Experiment gives Bi2Sr2Ca2Cu3O10 (ceramic, 2223, extrapolated to zero porosity from porous sintered rods) a Young's modulus of 127 GPa.
Experiment gives Ni a Young's modulus of 225 GPa.
Experiment gives Si3N4 (amorphous, film, AFM cantilever material, literature value, ±20 GPa) a Young's modulus of 180 GPa.
Experiment gives Hf (P63/mmc, hcp, approximate, commercially pure metal, 294 K) a Young's modulus of 138 GPa.
Experiment gives C (monolayer, graphene) a Young's modulus of 1100 GPa.
Experiments find that Mo2C (polycrystal, cph (L'_3)) has a Young's modulus of 533.48 GPa.
Experiments find that Ca48Mg27Cu25 (amorphous) has a Young's modulus of 29.8 GPa.
Experiments find that Cu (minimum over crystal directions) has a Young's modulus of 68.9 GPa.